Bi2Sr2CuO6 (nominal composition) by measurement -> superconducting temperature 12 K
Y0.1667La0.1667Nd0.1667Sm0.1667Eu0.1667Gd0.1667Ba2Cu3O7 (polycrystal, oxygen content 7-δ, nominal composition) by measurement -> superconducting temperature 93.1 K
Tl2Ba2CuO6 (polycrystal, Tl2201, maximum value, reached by reducing oxygen content) by measurement -> superconducting temperature 85 K
YBa2Cu2.85Ni0.15O7 (ceramic, nominal composition, oxygen content 7-delta) by measurement -> superconducting temperature 78.2 K